Reported measurements

formula, source, superconducting temperature [K]
"Nb2.97Ge (Pm-3n, film, A15, transition midpoint, sputtered film)", experimental, 20.9